Laboratory data

KAu(CN)4(H2O) (for Au, 4.2 K) | measured | quadrupole splitting 6.91 mm/s
Mg0.9Fe0.1SiO3 (garnet, Fe2+ at six-coordinated site, for Fe, 298 K) | measured | quadrupole splitting 1.26 mm/s
TeO2 (for Te, 80 K) | measured | quadrupole splitting 6.25 mm/s
Li7Sn3 (2e site, for Sn, 298 K) | measured | quadrupole splitting 0.82 mm/s
Na5Fe(CN)5SO3(H2O)9 (for Fe, 298 K) | measured | quadrupole splitting 0.76 mm/s
FeOOH (akaganeite (β), paramagnetic doublet, for Fe, 300 K) | measured | quadrupole splitting 0.96 mm/s
CdAl2Te4 (for Te) | measured | quadrupole splitting 5.6 mm/s
CaLaBa(Cu0.99Fe0.01)3O7 (P4/mmm, polycrystal, tetragonal, species C, chain site square pyramid, aged 12 years, for Fe, 298 K) | measured | quadrupole splitting 1.14 mm/s
K2IrBr6 (from perturbation of the magnetic spectrum, for Ir, 4.2 K) | measured | quadrupole splitting 0.2 mm/s
Fe20Si13O44(OH)11 (deerite, site C, tetrahedral Fe2+, for Fe, 298 K) | measured | quadrupole splitting 1.4 mm/s
SnIF (for Sn) | measured | quadrupole splitting 0.76 mm/s
Gd2Fe14B (4c site, for Fe, 298 K) | measured | quadrupole splitting 0.29 mm/s
FeCl2(H2O) (for Fe, 298 K) | measured | quadrupole splitting 2.03 mm/s
MnTe2 (Pa-3, pyrite, paramagnetic state, above 83.8 K, for Te) | measured | quadrupole splitting 7.7 mm/s
Te (for Te, 80 K) | measured | quadrupole splitting 7.5 mm/s
NdCo12B6 (18g site, doped with 0.5 wt% 57Fe, for Fe, 298 K) | measured | quadrupole splitting 0.87 mm/s